Values from experiment

composition, source, resistivity [μΩ cm]
Pd (273 K), lab-measured, 9.8
"Mn (I-43m, α, low-purity sample, residual resistance ratio about 5-10, 298 K)", lab-measured, 154
"Pu (polycrystal, α, 298 K)", lab-measured, 142
Cu0.6831Ni0.3169 (293 K), lab-measured, 37
"Rh (residual resistivity subtracted, 80 K)", lab-measured, 0.51
"Ag (polycrystal, wire, given as conductivity, 288 K)", lab-measured, 1.6
Rb (293 K), lab-measured, 12
"Zr (P63/mmc, hcp, 293 K)", lab-measured, 40
"Po (β (simple rhombohedral), 298 K)", lab-measured, 44
Ti (commercial purity), lab-measured, 42
"Cu (commercial copper, typical value)", lab-measured, 1.7
"PdSi (film, thin film formed by beam-annealing metal on silicon)", lab-measured, 31
"C (P63/mmc, hexagonal graphite, along a)", lab-measured, 45
Cu (160 K), lab-measured, 0.78
Ag (bulk value), lab-measured, 1.5
Cu0.978Ni0.022 (298 K), lab-measured, 5
"Rh (Fm-3m, fcc)", lab-measured, 4.3
"Be (P63/mmc, hcp, along c, 293 K)", lab-measured, 4.3
"Os (residual resistivity subtracted, 150 K)", lab-measured, 3.9
Ni81Fe19 (298 K), lab-measured, 22
"Y (ideal, residual resistivity subtracted, 80 K)", lab-measured, 11
"Rb (total resistivity, 273 K)", lab-measured, 12
"Al (conductivity, VDE conductor grade, 293 K)", lab-measured, 2.9
"Ni (ideal, residual resistivity subtracted, 80 K)", lab-measured, 0.55